Measured properties

B6P (from white phosphorus; uncertainty up to 25 kcal/mol; assumed Debye temperature used, 298 K) by measurement -> formation enthalpy -129.7 kJ/mol
Ce(IO3)3 (298.15 K) by measurement -> formation enthalpy -1389 kJ/mol
Fe3O4 (magnetite, internally consistent dataset, optimised value, 298 K) by measurement -> formation enthalpy -1117.4 kJ/mol
Tl2O (298 K) by measurement -> formation enthalpy -178.7 kJ/mol
K4Fe(CN)6(H2O)3 (monoclinic) by measurement -> formation enthalpy -1472 kJ/mol
NdPt (298 K) by measurement -> formation enthalpy -208.8 kJ/mol
Yb2O3 (Ia-3, C-type (bcc), 298.15 K) by measurement -> formation enthalpy -1814 kJ/mol
Ni5P2 (relative to white phosphorus, 298 K) by measurement -> formation enthalpy -391.4 kJ/mol